By experiment, one obtains for AgCd (Pm-3m, β, CsCl type) a unit cell of a = 3.332 Å.